Laboratory data

Measurements on HfC0.71 (298 to 1273 K) yield a linear thermal expansion coefficient of 7.13 10⁻⁶/K.

By experiment, one obtains for KGd(WO4)2 (Yb-doped, along c) a linear thermal expansion coefficient of 10 10⁻⁶/K.

Measurements on AlAs (F-43m, zincblende, nominal 20-1000 C mean, from bond distances, 293 to 1273 K) yield a linear thermal expansion coefficient of 5.3 10⁻⁶/K.

Measurements on BaTiO3 (413 to 1473 K) yield a linear thermal expansion coefficient of 14 10⁻⁶/K.

Measurements on Ba2Co9O14 yield a linear thermal expansion coefficient of 22 10⁻⁶/K.

By experiment, one obtains for Al2O3 (in the basal plane, 273 to 300 K) a linear thermal expansion coefficient of 4.78 10⁻⁶/K.

Measurements on CsCl (Pm-3m, CsCl structure, 300 K) yield a linear thermal expansion coefficient of 47 10⁻⁶/K.

Measurements on Al2O3 (R-3c, ceramic, α (corundum), 99.5% alumina, 3.87 g/cm3, 298 to 673 K) yield a linear thermal expansion coefficient of 7.1 10⁻⁶/K.

By experiment, one obtains for Al2Fe (1200 K) a linear thermal expansion coefficient of 19.4 10⁻⁶/K.

Measurements on Pd (99.5% purity, 273 to 373 K) yield a linear thermal expansion coefficient of 11.7 10⁻⁶/K.

Measurements on Al2O3 (ceramic, cofired substrate with SiO2-MgO-CaO additive) yield a linear thermal expansion coefficient of 6.8 10⁻⁶/K.

Measurements on Lu2W3O12 (orthorhombic, along b, 400 to 923 K) yield a linear thermal expansion coefficient of -2.2 10⁻⁶/K.

Measurements on Pu (γ, 473 to 583 K) yield a linear thermal expansion coefficient of 33.3 10⁻⁶/K.

By experiment, one obtains for La1.5Pr0.5Ni0.45Cu0.5Al0.05O4 (ceramic, oxygen content 4+delta, 303 to 1273 K) a linear thermal expansion coefficient of 14 10⁻⁶/K.

By experiment, one obtains for Ag (fcc) a linear thermal expansion coefficient of 18.9 10⁻⁶/K.

Measurements on Mo0.99Ti0.01 (provisional values, well-annealed alloy, 0.5 wt% Ti, 800 K) yield a linear thermal expansion coefficient of 6.1 10⁻⁶/K.

By experiment, one obtains for SiC (ceramic, mean up to this temperature) a linear thermal expansion coefficient of 5.9 10⁻⁶/K.

Measurements on SbSI (along c, 300 K) yield a linear thermal expansion coefficient of 15 10⁻⁶/K.

By experiment, one obtains for Zr (α, hcp, relative to length at 0 C, in the basal plane) a linear thermal expansion coefficient of 5.145 10⁻⁶/K.

By experiment, one obtains for Pd (approximate, 298 K) a linear thermal expansion coefficient of 11 10⁻⁶/K.

By experiment, one obtains for Be3Al2Si6O18 (beryl, along a, 298 to 1073 K) a linear thermal expansion coefficient of 2.6 10⁻⁶/K.

By experiment, one obtains for Mg2Si2O6 (protoenstatite, mean above 1080 °C, along b) a linear thermal expansion coefficient of 15 10⁻⁶/K.

Measurements on Bi (500 K) yield a linear thermal expansion coefficient of 12.7 10⁻⁶/K.

By experiment, one obtains for MgO (periclase) a linear thermal expansion coefficient of 13 10⁻⁶/K.

Measurements on Al2O3 (ceramic, alumina) yield a linear thermal expansion coefficient of 6.5 10⁻⁶/K.

Measurements on Zn yield a linear thermal expansion coefficient of 29.75 10⁻⁶/K.

Measurements on HgTe (approximate value, 298 K) yield a linear thermal expansion coefficient of 5 10⁻⁶/K.

By experiment, one obtains for TiC (stated for above 1273 K) a linear thermal expansion coefficient of 8.31 10⁻⁶/K.

By experiment, one obtains for CaCO3 (calcite, in the basal plane, 638 K) a linear thermal expansion coefficient of -3.8 10⁻⁶/K.

By experiment, one obtains for Zn (in the basal plane, 253 to 293 K) a linear thermal expansion coefficient of 12.5 10⁻⁶/K.

By experiment, one obtains for Rb (293 K) a linear thermal expansion coefficient of 90 10⁻⁶/K.

By experiment, one obtains for Sb (along c, 100 K) a linear thermal expansion coefficient of 15.8 10⁻⁶/K.